By experiment, one obtains for Ba2NaNb5O15 a piezoelectric coefficient d32 of -6 pC/N. Measurements on NH4B5O8(H2O)4 yield a piezoelectric coefficient d32 of -1.9 pC/N.